Laboratory data

[experimental] (NH4)3Tc2Cl8(H2O)2 (for Tc-Tc): bond length = 2.13 Å
[experimental] Ni5P4 (P(3) site, for Ni-P): bond length = 2.186 Å
[experimental] RbBr (for Rb-Br): bond length = 3.434 Å
[experimental] K2CuF4 (I-4c2, powder, distorted K2NiF4 type, for Cu-F): bond length = 1.86 Å